SrMn3P4O14 (powder, upper transition TN1; second magnetic transition at 1.75 K) | measured | Néel temperature 2.2 K
Cr2BeO4 | measured | Néel temperature 28 K
NiS (P63/mmc, B8_1 (NiAs type), quenched from 700 K) | measured | Néel temperature 263 K
YMn2O5 (Pbam, onset of incommensurate magnetic order) | measured | Néel temperature 45 K
TbRhO3 (perovskite type) | measured | Néel temperature 1.9 K
Dy2S3 (Pnma, α, upper of two successive transitions) | measured | Néel temperature 11.4 K
YbV0.97Fe0.03O3 | measured | Néel temperature 94 K
Li0.01Mn0.99Se (Fm-3m, NaCl type) | measured | Néel temperature 127 K
Cs2MnCl4 (Pnma, β (high-temperature, Cs2CoCl4 type), quenched metastable phase) | measured | Néel temperature 0.935 K
GdP | measured | Néel temperature 15 K
Na2CoGeO4 | measured | Néel temperature 4 K
Cs2MnBr4(H2O)2 (P-1) | measured | Néel temperature 2.84 K